Laboratory data

In the laboratory, (ZrO2)0.8448(Y2O3)0.1552 (cubic, 293 K) shows an elastic constant C11 of 398 GPa.

In the laboratory, CsBr shows an elastic constant C11 of 31 GPa.

According to lab measurements, SiC (α, hexagonal) has an elastic constant C11 of 502 GPa.

According to lab measurements, SiO2 (amorphous, fused silica, isotropic glass, average of several measurements, 300 K) has an elastic constant C11 of 78 GPa.

In the laboratory, Co (P63/mmc, hcp, 298 K) shows an elastic constant C11 of 306 GPa.

According to lab measurements, KNbO3 (orthorhombic perovskite, polar axis c, 295 K) has an elastic constant C11 of 226 GPa.

In the laboratory, NaAl11O17 (beta alumina) shows an elastic constant C11 of 351 GPa.

According to lab measurements, LiH (adiabatic, 77 K) has an elastic constant C11 of 72 GPa.

According to lab measurements, ZnSe (cubic, constant E, 298 K) has an elastic constant C11 of 81 GPa.

In the laboratory, Co (hexagonal, adiabatic) shows an elastic constant C11 of 307 GPa.

In the laboratory, CaWO4 (tetragonal, 298 K) shows an elastic constant C11 of 146 GPa.

In the laboratory, Au (Fm-3m, fcc, 100 K) shows an elastic constant C11 of 199 GPa.